Values from experiment

| compound | piezoelectric coefficient d23 [pC/N], lab-measured |
|---|---|
| Li2SO4(H2O) | 1.7 |